Experimental results

- Si (approximate, independent of doping): work function (lab-measured) 4.8 eV
- MoSe2 (monolayer, n-type, exfoliated monolayer on graphene/SiC): work function (lab-measured) 4.3 eV
- Rh (value at 0 K): work function (lab-measured) 4.8 eV
- LaB6 (polycrystal, 96.2% dense, spark plasma sintered): work function (lab-measured) 2.4 eV
- Ag (film, same for films deposited at 140 K and 300 K): work function (lab-measured) 4.4 eV
- Cs: work function (lab-measured) 1.89 eV
- Nd2S3 (1200 K): work function (lab-measured) 3.14 eV
- Zr: work function (lab-measured) 3.7 eV
- W (bcc): work function (lab-measured) 4.56 eV
- Rh: work function (lab-measured) 4.7 eV
- Cu3BiS3 (cleaned surface, slight bismuth oxide remnant): work function (lab-measured) 4.79 eV
- YBa2Cu3O7 (approximate): work function (lab-measured) 6.1 eV
- Pt ((100) face, fcc): work function (lab-measured) 5.84 eV
- W (Im-3m, (110) face, bcc): work function (lab-measured) 5.5 eV
- W ((110) face, microstructure of 110 faces): work function (lab-measured) 5.26 eV
- Nb3B2 (298 K): work function (lab-measured) 3.37 eV